Values from experiment

| composition | melting point [K], measured |
|---|---|
| YbTe (cubic, column does not distinguish melting from decomposition) | 2011 |
| Al (face-centered cubic) | 931 |
| Na2CO3(H2O)10 (loses water at the same temperature) | 306.5 |
| NpN | 3103 |
| Al (metal fibre) | 933 |
| CdF2 (cubic) | 1345 |
| Mn2Al4Si5O18 (incongruent) | 1470 |
| Te2Br | 497.15 |
| CeB6 (congruent) | 2823 |
| Cu2HgSnTe4 | 743 |
| CuInTe2 | 1050 |
| TaN (hexagonal, uncertain owing to nitrogen loss) | 3366 |